Experimental results

Au (Fm-3m, fcc, 293 to 373 K) by measurement -> thermal conductivity 293 W/(m K)
Ti5Si3 (298 K) by measurement -> thermal conductivity 15.2 W/(m K)
V (373 K) by measurement -> thermal conductivity 35.9 W/(m K)
Al (99.5% purity (1350 aluminum), annealed) by measurement -> thermal conductivity 234 W/(m K)
Au (bulk, converted from thermal diffusivity, 298 K) by measurement -> thermal conductivity 317 W/(m K)
Mg (298 K) by measurement -> thermal conductivity 164 W/(m K)
Mg(NO3)2(H2O)6 by measurement -> thermal conductivity 0.67 W/(m K)
Ag (commercially pure, 298 K) by measurement -> thermal conductivity 428 W/(m K)